Researchers measured Ba (85 K) and found that its linear thermal expansion coefficient is 17.1 10⁻⁶/K. Researchers measured LiAlSi2O6 (mean, 293 to 973 K) and found that its linear thermal expansion coefficient is 1 10⁻⁶/K. When Os (P63/mmc, hcp, along c) is measured, the linear thermal expansion coefficient is 7.1 10⁻⁶/K. When SiC (CVD) is measured, the linear thermal expansion coefficient is 2.4 10⁻⁶/K. When MgO (ceramic, approximate) is measured, the linear thermal expansion coefficient is 12 10⁻⁶/K. When Si3N4 (α, 773 K) is measured, the linear thermal expansion coefficient is 2.1 10⁻⁶/K. Researchers measured C and found that its linear thermal expansion coefficient is 1 10⁻⁶/K. Researchers measured PbTe (513 K) and found that its linear thermal expansion coefficient is 19.8 10⁻⁶/K. Researchers measured Zn (along c, 173 to 213 K) and found that its linear thermal expansion coefficient is 65.4 10⁻⁶/K. Researchers measured BeO (100% pure) and found that its linear thermal expansion coefficient is 7.5 10⁻⁶/K. Researchers measured BaFe0.9Bi0.1O3 (perovskite, oxygen-deficient (O3-delta)) and found that its linear thermal expansion coefficient is 26.697 10⁻⁶/K. Researchers measured SiO2 (amorphous, fused silica, 350 K) and found that its linear thermal expansion coefficient is 0.56 10⁻⁶/K. When ZnO (P63mc, wurtzite) is measured, the linear thermal expansion coefficient is 4 10⁻⁶/K. Researchers measured Ni2SiO4 (Fd-3m, spinel, along a, 293 to 973 K) and found that its linear thermal expansion coefficient is 8.4 10⁻⁶/K. Researchers measured Mo (fiber) and found that its linear thermal expansion coefficient is 4.9 10⁻⁶/K. Researchers measured Sn (commercially pure) and found that its linear thermal expansion coefficient is 23 10⁻⁶/K. Researchers measured MgCr2O4 (picrochromite, 373 to 1473 K) and found that its linear thermal expansion coefficient is 8.19 10⁻⁶/K. When FeO (373 to 673 K) is measured, the linear thermal expansion coefficient is 12.3 10⁻⁶/K. Researchers measured AuZn (950 K) and found that its linear thermal expansion coefficient is 22.9 10⁻⁶/K. When CdTe (100 K) is measured, the linear thermal expansion coefficient is 2.6 10⁻⁶/K. When TiO2 (ceramic, typical commercial ceramic) is measured, the linear thermal expansion coefficient is 8 10⁻⁶/K. Researchers measured Mg (P63/mmc, hcp, average over directions) and found that its linear thermal expansion coefficient is 25.7 10⁻⁶/K. When Al2O3 (sapphire, average over temperature, in the basal plane) is measured, the linear thermal expansion coefficient is 7.3 10⁻⁶/K. When Ti2InC is measured, the linear thermal expansion coefficient is 9.5 10⁻⁶/K.